{"formula": "Yb2O3 (for Yb-O)", "source": "experimental", "bond length [Å]": 2.24}
{"formula": "K2MoO(O2)F4(H2O) (peroxo group, for O-O)", "source": "experimental", "bond length [Å]": 1.44}